TmIn3 (Pm-3m, AuCu3 type) | experimental | Curie-Weiss temperature -6 K
Cu0.943Mn0.057 (5 wt% Mn, from ratio of Curie constants, 293 to 533 K) | experimental | Curie-Weiss temperature 47 K